{"formula": "CdTe (at 500 nm, cleaved in air, 300 K)", "source": "experimental", "extinction coefficient": 0.5}
{"formula": "C (amorphous, film, at 500 nm, ion-beam deposited from 300 or 600 eV C+, 298 K)", "source": "experimental", "extinction coefficient": 0.1}
{"formula": "Ag (film, at 4000 nm, 298 K)", "source": "experimental", "extinction coefficient": 28.7}